Laboratory data

compound, source, magnetic order
LuNiO3 (orthorhombic), measured, antiferromagnetic
SrFe12O19 (hexagonal ferrite), measured, ferrimagnetic
"CePd2Al (Pnma, polycrystal, YPd2Si type)", measured, antiferromagnetic
CrSe (B8_1), measured, antiferromagnetic
TbMn2, measured, antiferromagnetic
CePdSb, measured, ferromagnetic
SrCoO3, measured, ferromagnetic
MnS (fcc Mn sublattice), measured, antiferromagnetic